Reported measurements

## SiO2 (P42/mnm, stishovite (rutile structure), 298 K)
Lab-measured results
elastic constant C13: 203 GPa

## AgI (β (hexagonal), constant electric field, 298 K)
Lab-measured results
elastic constant C13: 19.6 GPa